Laboratory data

Task: give the experimental result for TiSe2 (P-3m1, trigonal).
Answer: elastic constant C44 14.3 GPa

Q: What elastic constant C44 has been measured for ZnO (zincite, constant electric field, 298 K)?
A: 44.8 GPa.

Task: give the experimental result for FeS2 (Pa-3, pyrite, 298 K).
Answer: elastic constant C44 105.2 GPa

Task: give the experimental result for CaMoO4 (293 K).
Answer: elastic constant C44 36.9 GPa

Q: What elastic constant C44 has been measured for Ir (Fm-3m, fcc)?
A: 262 GPa.

Q: What elastic constant C44 has been measured for Co (P63/mmc, α (hcp), adiabatic, 298 K)?
A: 75.33 GPa.

Task: give the experimental result for PbMg0.24Nb0.48Ti0.28O3 (PMN-28%PT, orthorhombic-type constants, constant electric field).
Answer: elastic constant C44 67 GPa

Q: What elastic constant C44 has been measured for MnS (Fm-3m, NaCl structure)?
A: 52 GPa.